Values from experiment

composition, source, cohesive energy [eV per atom]
"Hg (solid, at melting point, 234.3 K)", lab-measured, 0.69
Pt (standard enthalpy of sublimation), lab-measured, 5.841
"I (atomisation enthalpy at 298 K, from standard state, 298 K)", lab-measured, 1.1065
FeS (NiAs type), lab-measured, 4.14
In, lab-measured, 2.7
Hf (α (hcp)), lab-measured, 6.44
Na (bcc), lab-measured, 1.113
Te (0 K), lab-measured, 2.05
BaBr2, lab-measured, 4.04
"Sb (heat of sublimation at 298 K, 298 K)", lab-measured, 2.72
Ru (standard sublimation enthalpy), lab-measured, 6.73
MnCl2, lab-measured, 3.5